When Pb (pure, 273 K) is measured, the thermal conductivity is 34.7 W/(m K).